Q: What thermal conductivity has been measured for Cu (673 K)?
A: 374 W/(m K).

Task: give the experimental result for B12As2 (film, icosahedral (rhombohedral), CVD film on 6H-SiC, grown at 1450 C, 298 K).
Answer: thermal conductivity 27 W/(m K)

Q: What thermal conductivity has been measured for Cr (100 K)?
A: 160 W/(m K).

Q: What thermal conductivity has been measured for Cu0.86Zn0.14?
A: 134 W/(m K).